- KAlSi3O8 (orthoclase, for Ar): activation energy of diffusion (measured) 44 kcal/mol
- SiO2 (quartz, for K, along c, 573 to 773 K): activation energy of diffusion (measured) 31.7 kcal/mol
- TiH2 (for H): activation energy of diffusion (measured) 10.2 kcal/mol
- Fe0.9814V0.0186 (for Cr): activation energy of diffusion (measured) 57 kcal/mol
- W (for W, 2973 to 3503 K): activation energy of diffusion (measured) 153.1 kcal/mol
- Ag (for Ag, 1073 to 1173 K): activation energy of diffusion (measured) 47.4 kcal/mol
- Nb0.9898Zr0.0102 (polycrystal, for O, 873 to 1373 K): activation energy of diffusion (measured) 24.7 kcal/mol
- TaC0.98 (for C, 2650 to 3200 K): activation energy of diffusion (measured) 118.7 kcal/mol
- Er (for Er, in the basal plane, 1475 to 1684 K): activation energy of diffusion (measured) 72.27 kcal/mol
- U (Im-3m, γ (bcc), high-temperature linear part of Arrhenius plot, for Cu): activation energy of diffusion (measured) 24.06 kcal/mol
- Zr (polycrystal, α, for Rb, 1033 to 1136 K): activation energy of diffusion (measured) 61 kcal/mol
- Ni (for Ti): activation energy of diffusion (measured) 61.2 kcal/mol
- Fe (Fm-3m, γ (fcc), for Al, 1223 to 1373 K): activation energy of diffusion (measured) 56 kcal/mol
- ZnFe2O4 (spinel, for Zn): activation energy of diffusion (measured) 86 kcal/mol
- Mo (polycrystal, for Mo, 2428 to 2813 K): activation energy of diffusion (measured) 110 kcal/mol
- Ag0.9952Sn0.0048 (polycrystal, for Ag, 973 to 1123 K): activation energy of diffusion (measured) 40.9 kcal/mol
- Ti (polycrystal, β, first of two Arrhenius terms, for Ti, 1173 to 1813 K): activation energy of diffusion (measured) 31.2 kcal/mol
- Fe2O3 (hematite, self-diffusion, for Fe, 1273 to 1490 K): activation energy of diffusion (measured) 112 kcal/mol
- Cu0.79Sb0.21 (polycrystal, β, for Cu, 793 to 903 K): activation energy of diffusion (measured) 10.46 kcal/mol
- Zr (polycrystal, β, for Co, 1193 to 1873 K): activation energy of diffusion (measured) 21.82 kcal/mol
- Na (Im-3m, bcc, for Na): activation energy of diffusion (measured) 10.5 kcal/mol
- Mo (chemical diffusion, 0-10 at.% Zr, for Zr, 1923 to 2108 K): activation energy of diffusion (measured) 107.3 kcal/mol
- Ti (P63/mmc, alpha, for H, 773 to 1097 K): activation energy of diffusion (measured) 12.38 kcal/mol
- Cr0.15Fe0.85 (polycrystal, for Cr): activation energy of diffusion (measured) 57 kcal/mol
- Se (polycrystal, for Sn): activation energy of diffusion (measured) 9 kcal/mol
- InSb (F-43m, zinc blende, for Sn, 673 to 785 K): activation energy of diffusion (measured) 17.3 kcal/mol
- CaMgSi2O6 (diopside, anhydrous, for O): activation energy of diffusion (measured) 96 kcal/mol
- Pu (polycrystal, ε, for Ag, 753 to 913 K): activation energy of diffusion (measured) 9.6 kcal/mol
- Zr0.9804Nb0.0196 (for Zr, 1173 to 1473 K): activation energy of diffusion (measured) 31 kcal/mol
- Fe2SiO4 (Fe-Mg interdiffusion, oxygen fugacity 1e-12, for Mg, along c, 1273 to 1398 K): activation energy of diffusion (measured) 29.5 kcal/mol
- NiO (interdiffusion coefficient, at Al mole fraction 0.005, for Al): activation energy of diffusion (measured) 37 kcal/mol
- Zr (polycrystal, β, for V, 1143 to 1473 K): activation energy of diffusion (measured) 45.8 kcal/mol